Values from experiment

compound, source, Curie temperature [K]
"La0.4Eu0.3Ba0.3MnO3 (R-3c, polycrystal, rhombohedral)", experimental, 142
Ni0.93Cr0.07 (polycrystal), experimental, 250
"LiHoF4 (I41/a, scheelite)", experimental, 1.5
La0.7Sr0.3Mn0.95Co0.05O3, experimental, 300
BaFe12O19 (ferrimagnet), experimental, 725
"TbZn (Pm-3m, CsCl type)", experimental, 206
HoCo3H4.2 (γ hydride), experimental, 15
"Er (transition from conical ferromagnetic to antiphase-domain modulated phase, not to paramagnet)", experimental, 20
Fe1.65Ge, experimental, 470
"Ni87.9Co0.5Mn11.4 (polycrystal, slowly cooled, ordered)", experimental, 482
"Ni2MnGa (Fm-3m, L2_1)", experimental, 381
"Bi1.9Cr0.1Se3 (film, 50 quintuple layer MBE film)", experimental, 35
"Ni3Mn (Pm-3m, Cu3Au type, ordered state)", experimental, 750
"Fe0.75Al0.05Si0.2 (Fm-3m, D03)", experimental, 789
Pr0.8Bi0.2MnO3, experimental, 93
La2Co7, experimental, 490
"Er0.6Ho0.4Co2 (Fd-3m, polycrystal, MgCu2 type, first-order transition)", experimental, 47
GdCo1.8Al0.2, experimental, 291
"Zn0.2641Ni0.6505Cu0.1005Fe1.9899O4 (Fd-3m, spinel)", experimental, 706
"GdFe9.5V2.5 (I4/mmm, ThMn12 type)", experimental, 545
Ba5.4(Mg1.3Zn0.7)Ti2.9Fe11.7O31 (18H hexagonal ferrite), experimental, 357
La2CuMnO6 (slowly cooled), experimental, 55
"La0.5Dy0.2Ba0.3MnO3 (perovskite, apparent transition, low saturation magnetization, ferromagnetic insulating state)", experimental, 180
MnCu2In (Fe3Al type), experimental, 500